As measured, Se (hexagonal, crystal with low-angle tilt boundaries, 298 K) is found to have an elastic constant C33 of 80.2 GPa.
Sr0.5Ba0.5Nb2O6 (tetragonal (4mm)) was studied experimentally, and its elastic constant C33 equals 116.6 GPa.